formula, source, band gap [eV]
"Sn (Fd-3m, α (diamond structure), zero-gap, direct, 298 K)", measured, 0.0
"SnO2 (P42/mnm, rutile)", measured, 3.6
"SiC (P63mc, 8H)", measured, 2.8
"WO3 (film, reactively sputtered)", measured, 2.6
CuGaSe2, measured, 1.6
"HfSe2 (indirect, bulk)", measured, 1.1
"Bi2S3 (orthorhombic, direct, 300 K)", measured, 1.3
CdS, measured, 2.4
"InP (direct, 4 K)", measured, 1.4
"InAs (F-43m, zincblende, direct, 80 K)", measured, 0.4
CuIn(Se0.75S0.25)2 (film), measured, 1.1
PbS (bulk), measured, 0.4